Reported measurements

As measured, PbTiO3 (tetragonal perovskite) is found to have a spontaneous polarisation of 81 μC/cm².

BaTiO3 (film, remanent polarisation, 200 nm film on SrRuO3 electrode, approximate) was studied experimentally, and its spontaneous polarisation equals 18.1 μC/cm².

Cd2Nb2O7 (ceramic, 100 K) was studied experimentally, and its spontaneous polarisation equals 1.8 μC/cm².

As measured, Bi4Ti3O12 (monoclinic, component along principal axis 1, along a, 298 K) is found to have a spontaneous polarisation of 50 μC/cm².

K2Sr9Nb20O60 (tetragonal tungsten bronze, along c) was studied experimentally, and its spontaneous polarisation equals 24 μC/cm².

As measured, Pb(Zr0.4Ti0.6)O3 (film, polarization charge from switching, epitaxial film with some a-domains, along c) is found to have a spontaneous polarisation of 65 μC/cm².

As measured, LiNbO3 (R3c, LiNbO3 type, maximum spontaneous polarisation) is found to have a spontaneous polarisation of 71 μC/cm².

As measured, LiH3(SeO3)2 is found to have a spontaneous polarisation of 10 μC/cm².

As measured, Pb0.9375La0.0625(Zr0.6Ti0.4)0.984375O3 (ceramic, rhombohedral perovskite, single-domain spontaneous value, not remanent) is found to have a spontaneous polarisation of 49 μC/cm².

As measured, YMnO3 (hexagonal) is found to have a spontaneous polarisation of 6 μC/cm².

BaTiO3 (298 K) was studied experimentally, and its spontaneous polarisation equals 25 μC/cm².

Gd2(MoO4)3 (373 K) was studied experimentally, and its spontaneous polarisation equals 0.15 μC/cm².